Experimental results

Researchers measured PbSe (Fm-3m, rocksalt) and found that its unit cell is a = 6.12 Å.
When BPO4 (I-4, high-cristobalite type) is measured, the unit cell is a = 4.33 Å.
When Ca6Al3(OH)18(SO4)1.5(H2O)16.5 (trigonal monosulphate, cooled crystal) is measured, the unit cell is a = 5.74 Å, c = 30.68 Å.
When NiS (hexagonal) is measured, the unit cell is a = 9.62 Å.
When Ni2In (P63/mmc, β, NiAs type) is measured, the unit cell is a = 4.17 Å, c = 5.12 Å.
Researchers measured Na7K3Mg2(SO4)6(NO3)2(H2O)6 (R-3, humberstonite) and found that its unit cell is a = 10.9 Å, c = 24.41 Å.
When Mn0.75Pt0.25O2 (powder, orthorhombic CaCl2 type) is measured, the unit cell is a = 4.37 Å, b = 4.52 Å, c = 2.94 Å.
Researchers measured Nb5Si3 (P63/mcm, D8_8) and found that its unit cell is a = 7.52 Å, c = 5.24 Å.
Researchers measured Na2Ga2SnS6 (β, monoclinic) and found that its unit cell is a = 8.55 Å, b = 11.65 Å, c = 12.49 Å.
When Cs2SO4 (orthorhombic) is measured, the unit cell is a = 10.9 Å, b = 8.21 Å, c = 6.23 Å.
When La2SnS5 (orthorhombic, La2SnS5 type) is measured, the unit cell is a = 11.26 Å.
When Sr19In8N7 (powder, cubic) is measured, the unit cell is a = 15.61 Å.